Task: give the experimental result for BN (in the basal plane).
Answer: static permittivity 5.12

Q: What static permittivity has been measured for Ba2.4Sr0.6MgTa2O9 (cubic)?
A: 25.9.

Q: What static permittivity has been measured for Ba4LaTiNb3O15 (ceramic, at microwave frequencies)?
A: 52.

Q: What static permittivity has been measured for Pb0.6Ca0.4ZrO3 (ceramic, at microwave frequency)?
A: 94.

Q: What static permittivity has been measured for LiNbO3 (rhombohedral, 3m, unclamped, in the basal plane)?
A: 78.

Q: What static permittivity has been measured for BaTiO3 (poled uniaxially, along poling axis, along c, 298 K)?
A: 1700.

Q: What static permittivity has been measured for Al2O3 (ceramic, alumina, at 10 GHz)?
A: 9.8.

Q: What static permittivity has been measured for PbSn0.34Ti0.46Mg0.0667Nb0.1333O3 (ceramic)?
A: 2370.